Measured properties

When Bi0.85Lu0.15FeO3 (ceramic, X-ray density, nominal composition, minor impurity phases present) is measured, the density is 8.25 g/cm³.
Researchers measured As and found that its density is 5.785 g/cm³.
Researchers measured Ag24Sb2S15 (polyargyrite) and found that its density is 6.974 g/cm³.
Researchers measured Tb3Fe0.5SnS7 (hexagonal, calculated from X-ray cell) and found that its density is 5.643 g/cm³.
Researchers measured LiAlO2 (γ) and found that its density is 2.55 g/cm³.
Researchers measured Ag2S (Im-3m, β) and found that its density is 7.2 g/cm³.
Researchers measured Ba3MnTa2O9 (perovskite, theoretical density from lattice constants) and found that its density is 7.709 g/cm³.
When Fe2(SO4)3(H2O)9 (R-3, paracoquimbite, X-ray density from cell) is measured, the density is 2.115 g/cm³.
Researchers measured As2S3 (298 K) and found that its density is 3.4 g/cm³.
Researchers measured Fe2SiO4 (Pnma, fayalite, 300 K) and found that its density is 4.377 g/cm³.
Researchers measured TiO2 (P42/mnm, rutile, synthetic, 298 K) and found that its density is 4.26 g/cm³.
When NaBF4 (ferruccite) is measured, the density is 2.496 g/cm³.
Researchers measured KAl3Si3O10(OH)2 (muscovite, specific gravity of pigment) and found that its density is 2.89 g/cm³.
Researchers measured Pt (native platinum) and found that its density is 21.5 g/cm³.
When Al2O3 (corundum, specific gravity) is measured, the density is 4.02 g/cm³.
Researchers measured KMgF3 (Pm-3m, cubic perovskite, X-ray density, 293 K) and found that its density is 3.188 g/cm³.
When CuErSe2 (P-3, trigonal) is measured, the density is 7.06 g/cm³.
Researchers measured Ca3Si3O9 (P-1, wollastonite, triclinic C-1 cell) and found that its density is 2.937 g/cm³.
When MoC (hexagonal, theoretical (fully dense), approximate) is measured, the density is 8.8 g/cm³.
When Hg3Te2Br2 (cubic, calculated from X-ray cell) is measured, the density is 7.59 g/cm³.
When ZrB2 (ceramic) is measured, the density is 6.12 g/cm³.
Researchers measured FeCr2O4 (Fd-3m, chromite, spinel, specific gravity of mineral) and found that its density is 5.1 g/cm³.
When RbCr(SO4)2(H2O)12 (alum) is measured, the density is 1.946 g/cm³.
When Cr is measured, the density is 7.086 g/cm³.